Experimental results

ZnO (powder, pigment, printed as specific gravity) was studied experimentally, and its density equals 5.65 g/cm³.
As measured, Mn3B4 (orthorhombic) is found to have a density of 6.12 g/cm³.
As measured, NaYb3GeS7 (hexagonal, calculated from X-ray cell) is found to have a density of 6.007 g/cm³.
As measured, KH2AsO4 (specific gravity) is found to have a density of 2.867 g/cm³.